According to lab measurements, Li2SiF6 (hexagonal) has a unit cell of a = 8.22 Å, c = 4.56 Å.
In the laboratory, Sm3Co11B4 (P6/mmm, Ce3Co11B4 type, 298 K) shows a unit cell of a = 5.092 Å.
In the laboratory, Ho2Ni10B5 (Ho2Ni10B5 type) shows a unit cell of a = 9.001 Å, b = 9.477 Å, c = 17.588 Å.
In the laboratory, Ce2S3 (α) shows a unit cell of a = 7.55 Å, b = 15.79 Å, c = 4.14 Å.
According to lab measurements, Ni2B (I4/mcm, CuAl2 type) has a unit cell of a = 4.99 Å, c = 4.244 Å.
In the laboratory, PbGa12O19 (P63/mmc, magnetoplumbite) shows a unit cell of a = 5.82 Å, c = 23.056 Å.
In the laboratory, Sr(Sr0.5Os0.5)O3 (tetragonal) shows a unit cell of a = 8.32 Å, c = 8.12 Å.
In the laboratory, Pb(Mg0.5Te0.5)O3 (Fm-3m, (NH4)3FeF6 type) shows a unit cell of a = 7.99 Å.
In the laboratory, MnO (Fm-3m, rock-salt, listed as Mn1-xO) shows a unit cell of a = 4.445 Å.
According to lab measurements, RhSi (B31) has a unit cell of c = 6.37 Å.
According to lab measurements, Ni(BF4)2(H2O)6 (hexagonal) has a unit cell of a = 15.32 Å, c = 5.16 Å.
According to lab measurements, PdZr2 (I4/mmm, C11b) has a unit cell of a = 3.313 Å, c = 10.916 Å.
In the laboratory, NH3OHCl shows a unit cell of a = 6.95 Å, b = 5.95 Å, c = 7.27 Å.
In the laboratory, SeOBr2 (monoclinic) shows a unit cell of a = 8.25 Å, b = 4.389 Å, c = 12.722 Å.
In the laboratory, Cs2RbDyF7 (cubic, (NH4)3ZrF7 type) shows a unit cell of a = 9.63 Å.
In the laboratory, Sr4PtO6 (R-3c, K4CdCl6 type) shows a unit cell of a = 9.748 Å, c = 11.879 Å.
According to lab measurements, Tl2LiBi(NO2)6 has a unit cell of a = 10.64 Å.
In the laboratory, V7Al45 (α') shows a unit cell of a = 25.6 Å, b = 7.621 Å, c = 11.08 Å.
According to lab measurements, (NH4)4CdCl6 (R-3c, K4CdCl6 type) has a unit cell of a = 12.335 Å, c = 15.553 Å.
In the laboratory, NiS (P63/mmc, B8, high-temperature modification) shows a unit cell of a = 3.43 Å, c = 5.33 Å.
According to lab measurements, Al60.3Cu30Fe9.7 (P2 pentagonal quasicrystal, period along fivefold axis) has a unit cell of c = 84.49 Å.
According to lab measurements, AlLi3N2 (E9d) has a unit cell of a = 9.48 Å.
In the laboratory, Cu2S (P63/mmc, hexagonal chalcocite) shows a unit cell of a = 3.961 Å, c = 6.722 Å.
In the laboratory, Co2Ta (α, hexagonal) shows a unit cell of a = 4.797 Å.
According to lab measurements, Pb3P2S8 (cubic) has a unit cell of a = 10.925 Å.
In the laboratory, Nd (α (hexagonal)) shows a unit cell of a = 3.659 Å, c = 11.799 Å.
In the laboratory, Sr(Cr0.5Ta0.5)O3 (perovskite) shows a unit cell of a = 3.94 Å.
In the laboratory, CrSbO4 (P42/mnm, rutile) shows a unit cell of a = 4.57 Å, c = 3.042 Å.
According to lab measurements, GaFeO3 (powder, orthorhombic) has a unit cell of c = 5.074 Å.
In the laboratory, Ca5In2Sb6 (orthorhombic) shows a unit cell of a = 14.256 Å, b = 12.133 Å, c = 4.572 Å.
In the laboratory, BaMn2Fe16O27 (P63/mmc, W-type) shows a unit cell of c = 32.94 Å.
In the laboratory, C (graphite, from 2d of (0002)) shows a unit cell of c = 6.705 Å.